Reported measurements

formula	unit cell (experimental)
Al4.76Ge1.24O9.62 (mullite type)	a = 7.644 Å, b = 7.76 Å, c = 2.923 Å
DyFe11Ti (I4/mmm, ThMn12 type)	a = 8.521 Å, c = 4.799 Å
Mn (γ (face-centred tetragonal), electrolytic, face-centred cell)	a = 3.77 Å, c = 3.53 Å
Fe2O3 (maghemite (γ), cubic)	a = 8.347 Å
KH2PO4 (tetragonal, 298 K)	c = 6.975 Å
SrMoO4 (I41/a, powder, scheelite, 303 K)	a = 5.396 Å, c = 12.023 Å
HfN (film, activated reactive evaporation coating)	a = 4.528 Å
SiC (hexagonal polytype, listed as wurtzite, 300 K)	a = 3.086 Å, c = 15.117 Å